Q: What density has been measured for Ho (hexagonal close packed, 298 K)?
A: 8.795 g/cm³.

Task: give the experimental result for Gd2SiO5.
Answer: density 6.7 g/cm³

Q: What density has been measured for FeAsO4(H2O)2 (Pbca, scorodite, calculated from cell)?
A: 3.31 g/cm³.

Task: give the experimental result for Ca2B6O11(H2O)5 (colemanite).
Answer: density 2.46 g/cm³